Laboratory data

[measured] Mg2Al4Si5O18 (at 589 nm, cordierite, orthorhombic): refractive index = 1.5
[measured] Al (film, at 578 nm, evaporated mirror coating): refractive index = 0.89
[measured] AlAsO4(H2O)2 (Pbca, at 589 nm, mansfieldite, middle principal value): refractive index = 1.6
[measured] Al2O3 (sapphire, birefringent): refractive index = 1.8
[measured] K2ZrSi2O7 (C2/m, at 589 nm, khibinskite, natural mineral, least principal value): refractive index = 1.7
[measured] Nd2(SO4)3(H2O)5 (C2/c, at 589.3 nm, monoclinic C2/c, least principal value): refractive index = 1.6
[measured] CaCO3 (R-3c, at 435.8 nm, calcite, in the basal plane, 291 K): refractive index = 1.7
[measured] MgS (at 589 nm, 298 K): refractive index = 2.3
[measured] BaFe2Al2(PO4)3(OH)3 (P-1, at 589 nm, kulanite, middle principal value): refractive index = 1.7
[measured] Pb2Mg2Si2O7(OH)2 (at 589 nm, molybdophyllite, in the basal plane): refractive index = 1.8
[measured] LiB3O5 (at 1060 nm, middle principal value, 293 K): refractive index = 1.6
[measured] K2SO4: refractive index = 1.5
[measured] CaAl2(CO3)2(OH)4(H2O)3 (P-1, at 589 nm, alumohydrocalcite, greatest principal value): refractive index = 1.6
[measured] GeS2 (amorphous, film, at 632.8 nm, after light exposure, film under 100 nm thick): refractive index = 2.1
[measured] CaFeSi2O6 (C2/c, at 589 nm, hedenbergite, middle principal value): refractive index = 1.8
[measured] As2S3 (amorphous, film, at 1240 nm, annealed at 180 C, 2.33 um film): refractive index = 2.5
[measured] Ge (film, infrared, within transparent range 1.7-100 um): refractive index = 4
[measured] SiO2 (at 200 nm, α-quartz): refractive index = 1.6
[measured] SrS2O6(H2O)4 (at 589 nm, along c): refractive index = 1.5
[measured] Ca(UO2)2(AsO4)2(H2O)8 (at 589 nm, uranospinite, natural, biaxial 2V 62 deg, water content variable, greatest principal value): refractive index = 1.6
[measured] CaFeSi2O6 (at 589 nm, hedenbergite, least principal value): refractive index = 1.7
[measured] NaBSi3O8 (P-1, at 589 nm, reedmergnerite, middle principal value): refractive index = 1.6
[measured] CdTe (at 1300 nm, V-doped): refractive index = 2.8
[measured] P (white (yellow)): refractive index = 2.1
[measured] CdTe (at 2000 nm, 297.5 K): refractive index = 2.7
[measured] SiO2 (at 718.9 nm, quartz, absolute index (relative to vacuum), in the basal plane, 1038 K): refractive index = 1.5
[measured] Ca5(AsO4)3(OH) (at 589 nm, apatite, in the basal plane): refractive index = 1.7
[measured] ZnS (film, indicative value, depends on deposition): refractive index = 2.3
[measured] CaV4O10(H2O)5 (P-1, at 589 nm, melanovanadite, least principal value): refractive index = 1.7
[measured] MgF2 (at 58.4 nm): refractive index = 0.93
[measured] NaNO2 (at 588.9 nm, middle principal value): refractive index = 1.4
[measured] Ca3Fe4(OH)6(H2O)3(AsO4)4 (at 589 nm, arseniosiderite, greatest principal value): refractive index = 1.9